Measurements on GaAs ((100) face, n-type, no interlayer, with Pd) yield a Schottky barrier for electrons of 0.91 eV.

By experiment, one obtains for GaAs ((001) face, c(4x4) MBE-prepared surface, amorphous LaB6 deposited at room temperature, with LaB6) a Schottky barrier for electrons of 0.7 eV.